Task: give the experimental result for Pb (fcc, commercial purity).
Answer: Young's modulus 16 GPa

Q: What Young's modulus has been measured for Au (hard)?
A: 81 GPa.

Task: give the experimental result for W (commercial metal).
Answer: Young's modulus 408 GPa

Task: give the experimental result for C (graphite, in the basal plane).
Answer: Young's modulus 1040 GPa

Task: give the experimental result for Cu3Sn.
Answer: Young's modulus 134 GPa

Task: give the experimental result for MoS2 (molybdenite-2H, along c, 298 K).
Answer: Young's modulus 45 GPa

Q: What Young's modulus has been measured for ZrH1.9 (ε)?
A: 69 GPa.

Q: What Young's modulus has been measured for Zn (polycrystal, isotropic)?
A: 94 GPa.

Task: give the experimental result for SiC (dynamic, at 120 kHz, 1322 K).
Answer: Young's modulus 414 GPa

Task: give the experimental result for Al2O3 (R-3c, ceramic, α, 99.9% pure, grain size 1-6 um).
Answer: Young's modulus 386 GPa

Q: What Young's modulus has been measured for Dy (P63/mmc, A3 (hcp))?
A: 63 GPa.

Task: give the experimental result for TaC0.994 (polycrystal, 298 K).
Answer: Young's modulus 537 GPa

Task: give the experimental result for CrB2.
Answer: Young's modulus 540 GPa

Q: What Young's modulus has been measured for Si3N4 (amorphous, film, stoichiometric LPCVD)?
A: 270 GPa.

Q: What Young's modulus has been measured for C (film, diamond, approximate value, membrane material)?
A: 900 GPa.

Q: What Young's modulus has been measured for TiSi2 (orthorhombic)?
A: 270 GPa.